[measured] ThS (Fm-3m, NaCl type): melting point = 2335 °C
[measured] Tb(NO3)3(H2O)6 (monoclinic): melting point = 89.3 °C
[measured] InBi (tetragonal): melting point = 110 °C
[measured] KFe(SO4)2 (dissociates in air, losing SO3): melting point = 694 °C
[measured] CeS: melting point = 2450 °C
[measured] VB2: melting point = 2747 °C
[measured] Bi2O3: melting point = 850 °C
[measured] Cu (nitrogen gas thermometer scale): melting point = 1082.6 °C
[measured] CsPbBi3S6 (hexagonal): melting point = 726 °C
[measured] CsF(HF): melting point = 176 °C
[measured] Hg (solid): melting point = -39.44 °C
[measured] La2S3: melting point = 2095 °C
[measured] CuBr (cubic): melting point = 504 °C
[measured] TlGaGeS4: melting point = 802 °C
[measured] MgCl2(H2O)6: melting point = 116.74 °C
[measured] COCl2: melting point = -127.78 °C
[measured] CaSO4 (orthorhombic): melting point = 1460 °C
[measured] Nd2GeO5: melting point = 1820 °C
[measured] Al2Se3 (congruent, approximate): melting point = 950 °C
[measured] ReSi2 (nominal disilicide, real composition probably ReSi1.75): melting point = 1940 °C
[measured] Ba3(AsO4)2: melting point = 1605 °C
[measured] Ag(SbF6)2 (powder, white diamagnetic form, approximate): melting point = 180 °C
[measured] Si: melting point = 1415 °C
[measured] Al(NO3)3(H2O)9 (melts in its water of hydration): melting point = 73 °C